Measured properties

compound, source, Knoop hardness [kgf/mm²]
"BN (cubic, 100 g load, average)", measured, 4700
"C (graphite, pyrolytic graphite, 1000 g load, cracking likely, in the basal plane)", measured, 103
PbF2 (298 K), measured, 200
ZnSe, measured, 110
"Al2O3 (R-3c, sapphire, Ti3+-doped laser crystal, 300 K)", measured, 2000
Al2O3 (ceramic), measured, 2300
"SiO2 (amorphous, fused silica, 0.2 kg load)", measured, 500
"BaF2 (Fm-3m, fluorite, along [110])", measured, 76
Si3N4, measured, 2600
"B4C (1 N load, 300 K)", measured, 2970
TiN (30 g load), measured, 2160
"SiO2 (alpha-quartz, 0.1 kgf load)", measured, 700
NaCl, measured, 20
"SiC (F-43m, beta (3C), 100 g load, polished, parallel to (100), 293 K)", measured, 2670
"ZrB2 (ceramic, HK0.1, density above 95%, 473 K)", measured, 1850
"CaB6 (cubic, 100 g load)", measured, 1640
LaB6, measured, 2530
"SiC (ceramic, alpha, sintered, 100 g load)", measured, 2800
"MnSe (Fm-3m, (011) face, α, NaCl type, along [1-11])", measured, 54
"SiC (ceramic, 100 g load, 298 K)", measured, 2740
"Zn (polycrystal, as cast)", measured, 34
"SiO2 (amorphous, fused silica)", measured, 480
ThB6 (100 g load), measured, 1765
Al2O3 (sapphire), measured, 1750
SiC (black SiC), measured, 2960
SiB6 (orthorhombic), measured, 3300
"EuB6 (load 1 N, 300 K)", measured, 1840
"Ge (Fd-3m, (110) face, diamond)", measured, 780
Ge, measured, 690
"KBr (200 g load, along [100])", measured, 7
"Al2O3 (R-3c, α, sapphire, in the basal plane)", measured, 2200
"LiF (Fm-3m, (001) face, rocksalt, along [100])", measured, 96